Laboratory data

Task: give the experimental result for Mo (bulk).
Answer: resistivity 5.8 μΩ cm

Q: What resistivity has been measured for Lu (polycrystal, 78.2 K)?
A: 16 μΩ cm.

Task: give the experimental result for Cu60Ti40 (amorphous, metallic glass).
Answer: resistivity 187 μΩ cm

Q: What resistivity has been measured for Ag (273 K)?
A: 1.4 μΩ cm.

Task: give the experimental result for Co3S4 (Fd-3m, spinel, 298 K).
Answer: resistivity 300 μΩ cm

Q: What resistivity has been measured for W2C (298 K)?
A: 75.758 μΩ cm.

Task: give the experimental result for Ti (P63/mmc, hcp (α), along c, 1000 K).
Answer: resistivity 157.5 μΩ cm

Task: give the experimental result for As (R-3m, α (grey), in the basal plane, 295 K).
Answer: resistivity 25.5 μΩ cm